Reported measurements

[experimental] Fe2O3 (product of ferric oxalate decomposed at 300 C, for Fe, 298 K): hyperfine field = 487 kOe
[experimental] Co2MnSi (Fm-3m, L21, dilute 57Fe impurity on Co site, from 57Co doping; field negative, for Fe): hyperfine field = 115 kOe
[experimental] YBa2(Cu0.97Fe0.03)3O6.2 (powder, Fe on Cu(2) site, quenched from 950 C, oxygen content approximate, for Fe, 300 K): hyperfine field = 295 kOe
[experimental] Fe0.588Co0.412Cl2(H2O)2 (component I, 72% intensity, for Fe, 4.2 K): hyperfine field = 254 kOe
[experimental] FeSn (other of two spin-axis/EFG orientations, for Fe, 4 K): hyperfine field = 158 kOe
[experimental] CoF2 (dilute Fe2+ impurity from 57Co decay, for Fe, 11 K): hyperfine field = 245 kOe
[experimental] Rh2MnGe (Fm-3m, L2_1 Heusler, dilute Ru impurity at Rh site, for Ru, 77 K): hyperfine field = 195 kOe
[experimental] Fe2O3 (γ, for Fe, 300 K): hyperfine field = 506 kOe
[experimental] Fe2(SO4)3 (monoclinic, Fe(2) site, for Fe, 27.9 K): hyperfine field = 226 kOe
[experimental] Fe2(SO4)3 (monoclinic, Fe(2) site, for Fe, 16.1 K): hyperfine field = 495 kOe
[experimental] PdMnSb (F-43m, powder, C1_b, Sb site, approximate value, for Sb): hyperfine field = 300 kOe
[experimental] GdCl (for Gd, 4.2 K): hyperfine field = 211 kOe
[experimental] Co (Fm-3m, fcc, zero applied field, T near 0 K, for Co, 0 K): hyperfine field = 217 kOe
[experimental] Co2CrGa (Co site, low temperature, field is negative, for Co): hyperfine field = 36 kOe
[experimental] Co (cubic, for Co, 273 K): hyperfine field = 214 kOe
[experimental] Ge (dilute Mn2+ impurity in Ge host, field negative, for Mn): hyperfine field = 318 kOe
[experimental] Tm (at dilute Yb impurity in Tm metal, for Yb, 4.2 K): hyperfine field = 91 kOe
[experimental] Fe (field opposite to magnetisation, for Fe, 0 K): hyperfine field = 342 kOe
[experimental] Ni (at 57Fe probe nuclei, for Fe, 300 K): hyperfine field = 265 kOe
[experimental] Fe3B (saturation value, one of three Fe sites, for Fe): hyperfine field = 242 kOe
[experimental] EuZn5 (extrapolated to 0 K, for Eu): hyperfine field = 292 kOe
[experimental] SmFeO3 (distorted perovskite, extrapolated to 0 K, for Fe, 0 K): hyperfine field = 552 kOe
[experimental] YFe2 (amorphous, average field at Fe sites, bulk-sputtered, for Fe, 5 K): hyperfine field = 233 kOe
[experimental] Mn0.2Zn0.8Fe2O4 (B site, fitted pattern 1, in 50 kOe applied field, for Fe, 4.2 K): hyperfine field = 558 kOe
[experimental] Fe0.5Rh0.5 (for Fe, 298 K): hyperfine field = 267 kOe
[experimental] Ca2FeAlO5 (octahedral site, for Fe, 5 K): hyperfine field = 502 kOe
[experimental] N2H6FeF5 (for Fe): hyperfine field = 430 kOe
[experimental] Ce0.98La0.02RhIn5 (In(1) site, zero applied field, antiferromagnetically ordered state, for In): hyperfine field = 1.3 kOe
[experimental] Cr0.5Fe1.5O3 (R-3c, corundum, for Fe, 77 K): hyperfine field = 528 kOe
[experimental] LiFeO2 (γ (Q_I), tetragonal, ordered, for Fe, 77 K): hyperfine field = 515 kOe
[experimental] GdCu2Si2 (for Gd, 4.1 K): hyperfine field = 256 kOe
[experimental] CrBr3 (domain-wall nuclear signal, for Cr, 0 K): hyperfine field = 237 kOe